Laboratory data

Measurements on Cu3Au (fcc, ordered) yield an elastic constant C11 of 191 GPa.

Measurements on LiF (Fm-3m, NaCl structure, adiabatic, 298 K) yield an elastic constant C11 of 114 GPa.

By experiment, one obtains for Nb (663 K) an elastic constant C11 of 231 GPa.

Measurements on Nb3Sn (Pm-3n, A15) yield an elastic constant C11 of 254 GPa.

Measurements on LiI (Fm-3m, rock salt) yield an elastic constant C11 of 28 GPa.

By experiment, one obtains for Tl (hexagonal, 300 K) an elastic constant C11 of 41 GPa.

Measurements on Pd (Fm-3m, fcc, 298 K) yield an elastic constant C11 of 226 GPa.

By experiment, one obtains for Sn (Fd-3m, α (diamond cubic)) an elastic constant C11 of 69 GPa.

Measurements on GaPO4 (low-temperature form, point group 32, 298 K) yield an elastic constant C11 of 67 GPa.

By experiment, one obtains for Au (298 K) an elastic constant C11 of 187 GPa.

Measurements on Ti44Al56 yield an elastic constant C11 of 186 GPa.

By experiment, one obtains for Mg2SiO4 (orthorhombic) an elastic constant C11 of 329 GPa.

By experiment, one obtains for CaO (lime, 298 K) an elastic constant C11 of 220 GPa.

Measurements on Se (hexagonal, 300 K) yield an elastic constant C11 of 19 GPa.

Measurements on K yield an elastic constant C11 of 4.2 GPa.

By experiment, one obtains for CdS (P63mc, wurtzite, 300 K) an elastic constant C11 of 91 GPa.